- Sn (Fd-3m, gray tin (α), density-of-states, light electrons, 1.3 K): electron mass (experimental) 0.0236 m_e